compound & method & activation energy of diffusion [kJ/mol] \\
\hline
Nb (for O) & experiment & 112.67 \\
Cr0.197Ni0.803 (polycrystal, for Ni, 1223 to 1523 K) & experiment & 220.2 \\
Zn (for Zn, along c, 513 to 691 K) & experiment & 91.6 \\
AgI (α, for Ag, 451 to 701 K) & experiment & 9.45 \\
CaO (for Ca, 1173 to 1673 K) & experiment & 339.1 \\
Mg1.88Fe0.12SiO4 (olivine, chemical diffusion, for Ni, along c, 1422 to 1507 K) & experiment & 189 \\
Fe (α, for Co, 1073 to 1773 K) & experiment & 259 \\
Au (polycrystal, for Fe, 1027 to 1221 K) & experiment & 174.2 \\
Al2O3 (polycrystal, for Th, 1473 to 1673 K) & experiment & 267 \\
Pd (for H, 230 to 1100 K) & experiment & 22.2 \\
Fe (Fm-3m, γ, average of literature values, for S) & experiment & 222.4 \\
Ta (polycrystal, for S, 1970 to 2110 K) & experiment & 293.1 \\
Nb0.054Ti0.946 (polycrystal, for Nb, 1223 to 1784 K) & experiment & 160 \\
Si (Fd-3m, diamond cubic, lattice self-diffusion, for Si) & experiment & 496 \\
Fe (Fm-3m, γ, interstitial diffusion, for H) & experiment & 50 \\
Fe (Im-3m, δ, bcc, A2, for Fe, 1701 to 1765 K) & experiment & 240.7 \\